Measured properties

Measurements on Cu (polycrystal, drawn rod) yield a Poisson's ratio of 0.35.
Measurements on Sr(NO3)2 (Hill average of single-crystal elastic constants, 293 K) yield a Poisson's ratio of 0.35.
Measurements on TiO2 (ceramic, rutile, fully dense) yield a Poisson's ratio of 0.27.
Measurements on Gd3Ga5O12 (Ia-3d, garnet, average from measured elastic constants) yield a Poisson's ratio of 0.28.
By experiment, one obtains for TiO2 (298 K) a Poisson's ratio of 0.31.
Measurements on Ni (unmagnetised, soft, 293 K) yield a Poisson's ratio of 0.31.
Measurements on KAl3Si3O10(OH)2 (muscovite) yield a Poisson's ratio of 0.23.
By experiment, one obtains for SiO2 (coesite, isotropic aggregate average from single-crystal elastic constants, 298 K) a Poisson's ratio of 0.27.
By experiment, one obtains for Y2O3 (ceramic) a Poisson's ratio of 0.31.
By experiment, one obtains for Be a Poisson's ratio of 0.075.
Measurements on Si3N4 (ceramic, hot isostatically pressed, 99 to 100% dense) yield a Poisson's ratio of 0.23.
Measurements on Si3N4 (ceramic, hot pressed, 99 to 100% dense) yield a Poisson's ratio of 0.27.
Measurements on RbBr (Fm-3m, rock salt, Hill average of single-crystal constants, 295 K) yield a Poisson's ratio of 0.3.
By experiment, one obtains for Se (hexagonal, isotropic average of single-crystal elastic constants) a Poisson's ratio of 0.27.
Measurements on BeO (ceramic) yield a Poisson's ratio of 0.24.
By experiment, one obtains for Ti (polycrystal, commercially pure, 99.5% Ti, wrought, 298 K) a Poisson's ratio of 0.34.
By experiment, one obtains for Gd3Sc2Ga3O12 a Poisson's ratio of 0.28.
By experiment, one obtains for Pb0.965La0.025Ti0.965Mn0.01O2.9525 (ceramic, tetragonal perovskite) a Poisson's ratio of 0.2.
By experiment, one obtains for Cu a Poisson's ratio of 0.33.
Measurements on AlN (ceramic, sintered substrate) yield a Poisson's ratio of 0.25.
Measurements on Mg yield a Poisson's ratio of 0.31.
Measurements on Ta (polycrystal, 298 K) yield a Poisson's ratio of 0.34.
Measurements on Li yield a Poisson's ratio of 0.36.
Measurements on Ag (treated as isotropic solid) yield a Poisson's ratio of 0.35.